Measured properties

As measured, Al2O3 (ceramic, 773 K) is found to have a Young's modulus of 350 GPa.
As measured, Ag (293 K) is found to have a Young's modulus of 78 GPa.